Researchers measured AsCo0.05Fe0.95 (MnP type) and found that its unit cell is a = 5.42 Å, b = 3.38 Å, c = 6.01 Å.
When Mg3Ce (Fm-3m, BiF3 type) is measured, the unit cell is a = 7.43 Å.
When AgZn3 (hexagonal) is measured, the unit cell is a = 2.83 Å, c = 4.47 Å.
Researchers measured SrCuSi4O10 (P4/ncc, powder, wesselsite) and found that its unit cell is a = 7.37 Å, c = 15.57 Å.
Researchers measured AlN and found that its unit cell is a = 3.1 Å.
Researchers measured AmSb (Fm-3m, rocksalt, annealed at 1000 °C) and found that its unit cell is a = 6.24 Å.
Researchers measured MgEr2S4 (MnY2S4 type) and found that its unit cell is a = 12.51 Å, b = 12.63 Å, c = 3.74 Å.
When K2Te (Fm-3m, anti-fluorite) is measured, the unit cell is a = 8.23 Å.
When Sr3Bi2(SeO3)6(H2O) is measured, the unit cell is a = 7.01 Å, b = 17.51 Å, c = 7.31 Å.
Researchers measured HfRh3 (Pm-3m, Cu3Au type) and found that its unit cell is a = 3.92 Å.
When Na is measured, the unit cell is a = 4.22 Å.
When AlSb (300 K) is measured, the unit cell is a = 6.13 Å.
When Na0.776K0.024Ba0.2Nb0.72Sb0.08Ti0.2O3 (ceramic, cubic perovskite) is measured, the unit cell is a = 3.94 Å.
When ZnV2O6 (powder, monoclinic) is measured, the unit cell is a = 9.22 Å, b = 3.51 Å, c = 6.55 Å.
Researchers measured Mg6Fe(CO3)(OH)13(H2O)4 (P63/mmc, brugnatellite) and found that its unit cell is a = 5.48 Å, c = 16 Å.
Researchers measured K0.95(NH4)0.05NO3 (KNO3-II) and found that its unit cell is a = 6.46 Å, b = 5.44 Å, c = 9.21 Å.